Experimental results

[measured] U (polycrystal, depleted uranium foil): vacancy formation energy = 1.6 eV